Researchers measured UHg2 (P6/mmm, AlB2 type, for U) and found that its effective paramagnetic moment is 3.2 μB.

Researchers measured Tb0.8Dy0.2Al2 (average per rare-earth atom) and found that its effective paramagnetic moment is 9.96 μB.

When Mn0.05Ag0.95 (spin-glass alloy, clusters may enhance moment, for Mn) is measured, the effective paramagnetic moment is 6.8 μB.

Researchers measured YBa2Cu3O6.565 (orthorhombic, average per Cu ion, for Cu) and found that its effective paramagnetic moment is 0.3 μB.

Researchers measured VO2 (P42/mnm, rutile, from susceptibility at this temperature, above the transition, for V, 352 K) and found that its effective paramagnetic moment is 1.41 μB.

When Ni (fcc, for Ni) is measured, the effective paramagnetic moment is 1.61 μB.

Researchers measured ErCoAl (P63/mmc, MgZn2 type, for Er) and found that its effective paramagnetic moment is 10.4 μB.

Researchers measured NdTi2Al20 (Fd-3m, CeCr2Al20 type, fit above 200 K, for Nd, along [110]) and found that its effective paramagnetic moment is 3.98 μB.